Band gap
- CuLaPbS3: 1.5 eV
- LaMnPO: 1.0 eV
- AgLa3GeS7: 2.5 eV
- La4InSbS9: 2.07 eV